Measured properties

- HgS (red): band gap (experimental) 2.07 eV
- ZnSe (direct, 300 K): band gap (experimental) 2.72 eV
- InAs (300 K): band gap (experimental) 0.34 eV
- Al0.48In0.52As (F-43m, zincblende, lattice-matched to InP): band gap (experimental) 1.45 eV
- AgBr (indirect): band gap (experimental) 2.7 eV
- CsGeI3 (direct): band gap (experimental) 1.63 eV
- GaN (2H): band gap (experimental) 3.4 eV
- GaP (minimum gap, Varshni fit extrapolated to 0 K, 0 K): band gap (experimental) 2.34 eV
- AlSb (300 K): band gap (experimental) 1.61 eV
- RbPbBi3S6 (hexagonal): band gap (experimental) 0.89 eV
- GaN (P63mc, wurtzite, direct, absorption, 20 K): band gap (experimental) 3.46 eV
- InAs (F-43m, zinc blende): band gap (experimental) 0.35 eV
- KTaO3 (La-doped photocatalyst): band gap (experimental) 3.6 eV
- Ge2Sb2Te5 (film, metastable, epitaxial film, ARPES and STS): band gap (experimental) 0.4 eV
- Al0.52In0.48P (indirect): band gap (experimental) 2.31 eV
- CsBr: band gap (experimental) 7.3 eV